{"formula": "SnO2 (cassiterite, mineral, at 400 MHz)", "source": "lab-measured", "static permittivity": 12.7}
{"formula": "K0.46Na0.46Li0.05Ag0.03Nb0.95Ta0.05O3 (ceramic, perovskite, at 1 kHz, 298 K)", "source": "lab-measured", "static permittivity": 1030}
{"formula": "SiO2 (amorphous, film, LPCVD from TEOS at 700 C)", "source": "lab-measured", "static permittivity": 4}
{"formula": "BaMgF4 (along b)", "source": "lab-measured", "static permittivity": 8.24}
{"formula": "ZrTiO4 (film, microwave frequency, sputtered at 700 C)", "source": "lab-measured", "static permittivity": 38}
{"formula": "KH2PO4 (point group -42m, in the basal plane, 298 K)", "source": "lab-measured", "static permittivity": 45}
{"formula": "(Nd0.5La0.5)(Mg0.5Ti0.5)O3 (ceramic, microwave frequency)", "source": "lab-measured", "static permittivity": 27.6}
{"formula": "BaTiO3 (along a)", "source": "lab-measured", "static permittivity": 4100}